formula, source, melting point [K]
MoB (tetragonal), experimental, 2873
MgBr2 (CdI2 type), experimental, 984
"SrCl2 (Fm-3m, fluorite)", experimental, 1145
Li, experimental, 453.69
BeCl2 (cristobalite), experimental, 678
"H2O (ice, tritiated, T2O)", experimental, 277.64
"O3 (solid, triple point)", experimental, 79.6
KI, experimental, 963
KBr, experimental, 1005
Ag2S (I), experimental, 1115
Cu(NO3)2(H2O)3, experimental, 387.15
Hf (cubic), experimental, 2503
"Ne (Fm-3m, fcc)", experimental, 24.55
AsI3, experimental, 415
"Tl2SnTe5 (incongruent, approximate)", experimental, 560
K3AlF6, experimental, 1263
ZnBr2 (tetragonal), experimental, 675
N2H5I, experimental, 398.15
"SiO2 (P3221, α-quartz, after transforming to high-temperature phase)", experimental, 1986
"N2 (solid, triple point)", experimental, 63.2
BaTiO3, experimental, 1891
"O2 (solid, triple point)", experimental, 54.39
Se (gray), experimental, 493
TiN (FCC), experimental, 3200